When Bi (purest, 473 K) is measured, the thermal conductivity is 8.4 W/(m K).
When Mo (100 K) is measured, the thermal conductivity is 178 W/(m K).